Reported measurements

By experiment, one obtains for BPO4 (at 589 nm, quartz type, in the basal plane) a refractive index of 1.639.
By experiment, one obtains for LiKSO4 (at 546 nm, hexagonal 6, in the basal plane) a refractive index of 1.474.
By experiment, one obtains for CdTe (at 4000 nm) a refractive index of 2.6926.
Measurements on HgS yield a refractive index of 2.85.
By experiment, one obtains for CaMg(CO3)2 (R-3, at 589 nm, dolomite, in the basal plane) a refractive index of 1.679.
By experiment, one obtains for Ca2B6O11(H2O)7 (P-1, at 589 nm, meyerhofferite, middle principal value) a refractive index of 1.535.
Measurements on AgGaS2 (at 694 nm, in the basal plane, 293 K) yield a refractive index of 2.52.
By experiment, one obtains for NaBe4SbO7 (P63mc, at 687 nm, swedenborgite, along c) a refractive index of 1.7658.
Measurements on C (at 589 nm, diamond, bort variety) yield a refractive index of 2.4.
Measurements on PbMoO4 (at 589 nm, greatest principal value) yield a refractive index of 2.4053.
By experiment, one obtains for TiO2 (Pbca, at 607 nm, brookite, greatest principal value, 298 K) a refractive index of 2.6882.
Measurements on KClO4 (at 589 nm, rhombic, middle principal value) yield a refractive index of 1.472.
Measurements on S (at 589 nm, orthorhombic, greatest principal value) yield a refractive index of 2.24.
Measurements on Fe2(SO4)3 (orthorhombic, single value listed) yield a refractive index of 1.802.
Measurements on GaSb (at 1800 nm, 300 K) yield a refractive index of 3.82.
By experiment, one obtains for Al2O3 (amorphous, film, plasma-anodized) a refractive index of 1.639.
Measurements on Al(OH)3 (at 589 nm, gibbsite (γ), least principal value) yield a refractive index of 1.567.
By experiment, one obtains for ZnSe (polycrystal, at 500 nm) a refractive index of 2.7178.
Measurements on MgAl2O4 (Fd-3m, at 589 nm, spinel) yield a refractive index of 1.716.
By experiment, one obtains for Al2O3 (R-3c, at 577 nm, sapphire) a refractive index of 1.77.
Measurements on Rb2SeO4 (at 434 nm, orthorhombic, least principal value) yield a refractive index of 1.5646.
By experiment, one obtains for MnBO3H (at 589 nm, sussexite, least principal value) a refractive index of 1.67.
By experiment, one obtains for Na5P3O10 (at 589 nm, β, middle principal value) a refractive index of 1.477.
Measurements on CoSO4(H2O)6 (C2/c, at 589 nm, moorhouseite, least principal value) yield a refractive index of 1.47.
By experiment, one obtains for Hg2Cl2 (at 671 nm, tetragonal, along c) a refractive index of 2.6003.
By experiment, one obtains for Al2SiO5 (P-1, at 589 nm, kyanite, least principal value) a refractive index of 1.712.
Measurements on ZnS (at 485 nm, multispectral grade) yield a refractive index of 2.439.
By experiment, one obtains for Al2O3 (ceramic, hexagonal-rhombohedral, along c) a refractive index of 1.76.
Measurements on SiC yield a refractive index of 2.6.
By experiment, one obtains for NiF2 (at 589 nm, along c) a refractive index of 1.562.
Measurements on Na0.43K0.65Mg2.23Ca0.65Sr0.09Ba0.07Fe0.09Al6.80Si29.05O72(H2O)18.99 (at 589 nm, ferrierite, natural sample, analysed composition, greatest principal value) yield a refractive index of 1.485.
By experiment, one obtains for CsMnCl3 (R-3m, at 629 nm, I, along c) a refractive index of 1.7197.